Measured properties

Q: What defect level above the valence band has been measured for Si (acceptor, for Cu)?
A: 0.24 eV.

Q: What defect level above the valence band has been measured for Si (single acceptor level, for Zn, 298 K)?
A: 0.31 eV.

Q: What defect level above the valence band has been measured for Ge (acceptor, impurity ionisation energy, for Cd)?
A: 0.05 eV.

Q: What defect level above the valence band has been measured for Si (ion-implanted impurity, for Sn)?
A: 0.37 eV.

Q: What defect level above the valence band has been measured for Si (donor, V0/V+ transition, hole emission activation energy, approximate, metastable V+, for vacancy)?
A: 0.05 eV.

Q: What defect level above the valence band has been measured for Ge (shallow acceptor, for Ga)?
A: 0.011 eV.

Q: What defect level above the valence band has been measured for Si (double donor, substitutional, for Pd)?
A: 0.12 eV.

Task: give the experimental result for SiC (P63mc, film, 4H, level tentatively attributed to Al, Al-implanted epitaxial film, for Al).
Answer: defect level above the valence band 0.26 eV

Q: What defect level above the valence band has been measured for SiC (P63mc, 6H, acceptor, for Ga)?
A: 0.35 eV.

Q: What defect level above the valence band has been measured for Si (hole trap, quenched, for Pt)?
A: 0.22 eV.

Q: What defect level above the valence band has been measured for Si (quenched, float zone, for Cu)?
A: 0.22 eV.

Q: What defect level above the valence band has been measured for Si (donor, p-type, electron irradiated, before anneal, for divacancy)?
A: 0.19 eV.

Q: What defect level above the valence band has been measured for SiC (acceptor, for Al)?
A: 0.19 eV.

Task: give the experimental result for Ge (acceptor, for Pt).
Answer: defect level above the valence band 0.25 eV

Task: give the experimental result for Ge (hole trap, quenched, for substitutional Cu-interstitial Cu pair).
Answer: defect level above the valence band 0.09 eV

Task: give the experimental result for SiC (acceptor, for Al).
Answer: defect level above the valence band 0.275 eV